compound, source, spin-orbit splitting of the valence band [meV]
"GaN (P63mc, wurtzite)", measured, 16
"GaInP2 (film, split-off to uppermost valence band, CuPt-B order parameter 0.23, 298 K)", measured, 95
"SiC (P63mc, 6H, low temperature)", measured, 7.7
"SiC (F-43m, 3C, approximate value)", measured, 10
Si, measured, 50
"GaInP2 (film, split-off to uppermost valence band, CuPt-B order parameter 0.33, 298 K)", measured, 97
CdS, measured, 68